Values from experiment

Task: give the experimental result for Ge0.07GaN (P63mc, film, 3.2e+15 carriers per cm³, wurtzite, n-type, sputtered at 90 W, N-deficient, Hall).
Answer: electron mobility 25 cm²/(V s)

Task: give the experimental result for GaAs (film, 3.7e+14 carriers per cm³, n-type MOVPE epilayer, undoped, 77 K).
Answer: electron mobility 139000 cm²/(V s)

Task: give the experimental result for AlSb (F-43m, 4.7e+16 carriers per cm³, zincblende, n-type, Te-doped, 295 K).
Answer: electron mobility 200 cm²/(V s)

Task: give the experimental result for SnSe (polycrystal, 1.5e+17 carriers per cm³, n-type, 2% Sb-doped, sintered nanostructured, 300 K).
Answer: electron mobility 4.02 cm²/(V s)

Q: What electron mobility has been measured for Ge (lattice scattering range, 298 K)?
A: 3600 cm²/(V s).

Task: give the experimental result for ZnO (P63mc, wurtzite, maximum versus temperature, along c, Hall, 60 K).
Answer: electron mobility 1350 cm²/(V s)

Task: give the experimental result for C (monolayer, graphene, in the basal plane, 298 K).
Answer: electron mobility 250000 cm²/(V s)

Q: What electron mobility has been measured for CdSe (Hall, 80 K)?
A: 5000 cm²/(V s).